Laboratory data

Experiments find that Eu2SiO4 (orthorhombic) has a Curie-Weiss temperature of 10 K. Experiment gives MnGa2S4 (C2/c, alpha, monoclinic) a Curie-Weiss temperature of -50 K. Experiments find that La0.9Sr1.1CoO4 (powder, K2NiF4 type, Curie-Weiss fit above 600 K) has a Curie-Weiss temperature of -450 K. Experiments find that Co2Mn2C (perovskite) has a Curie-Weiss temperature of 723 K. Experiments find that CeFe2Al9.7Si0.3 (Cmcm, polycrystal, YbFe2Al10 type, modified Curie-Weiss fit above 100 K; small CeAl0.9Si1.1 impurity) has a Curie-Weiss temperature of -112 K. Experiments find that TmCu4Al8 (I4/mmm, ThMn12 type) has a Curie-Weiss temperature of -6 K. Experiment gives Tb2Fe3Si5 (P4/mnc, Sc2Fe3Si5 type) a Curie-Weiss temperature of 1.8 K. Experiment gives Tb (along c) a Curie-Weiss temperature of 195 K. Experiments find that Gd0.5Er0.5Cr0.6Mn0.4O3 (high-temperature paramagnetic region, 100 Oe) has a Curie-Weiss temperature of -23.73 K. Experiments find that Yb2Mn2O7 (Fd-3m, pyrochlore) has a Curie-Weiss temperature of 43.5 K. Experiments find that CuCr2Se3Br has a Curie-Weiss temperature of 345 K. Experiment gives RbMnCl3 (P63/mmc, hexagonal, hexagonal BaTiO3 type, Curie-Weiss fit above 140 K) a Curie-Weiss temperature of -204 K. Experiment gives HoCo2Si2 a Curie-Weiss temperature of -10 K. Experiments find that Bi0.5Ca0.5Mn0.95Cu0.05O3 (orthorhombic, fitted between magnetic ordering and charge-ordering temperatures, not high-temperature paramagnetic range) has a Curie-Weiss temperature of -93 K. Experiment gives YMn6Ge6 a Curie-Weiss temperature of 483 K. Experiments find that EuO (Fm-3m, NaCl type) has a Curie-Weiss temperature of 77 K.